Values from experiment

## NbB2 (hexagonal)
Measured results
density: 6.9 g/cm³

## CdSiO3
Measured results
density: 4.9 g/cm³

## KMgCl3(H2O)6 (carnallite, given as specific gravity)
Measured results
density: 1.6 g/cm³

## Nd (initial density of shock samples)
Measured results
density: 7 g/cm³

## K40Al40Si44O168(H2O)86 (zeolite Q, fully hydrated zeolite)
Measured results
density: 2.11 g/cm³

## Na2Mn5FeAl(PO4)6 (bobfergusonite, monoclinic)
Measured results
density: 3.57 g/cm³

## Au (Fm-3m)
Measured results
density: 19.23 g/cm³

## Ca2Al4Si4O15(OH)2(H2O)4 (C2/c, partheite, calculated from X-ray cell)
Measured results
density: 2.37 g/cm³

## CaB2(OH)8(H2O)2 (hexahydroborite)
Measured results
density: 1.87 g/cm³

## H2O (Fd-3m, ice Ic, 143 K)
Measured results
density: 0.93 g/cm³

## FeSe2 (Pnnm, ferroselite)
Measured results
density: 7.21 g/cm³

## Ag2CdSnS4 (orthorhombic)
Measured results
density: 4.9521 g/cm³

## Au (from specific gravity)
Measured results
density: 19.32 g/cm³

## AlB12 (tetragonal)
Measured results
density: 2.57 g/cm³

## Rh (given as specific gravity)
Measured results
density: 12.5 g/cm³

## GaAs (from 300 K density and measured thermal expansion, 600 K)
Measured results
density: 5.289 g/cm³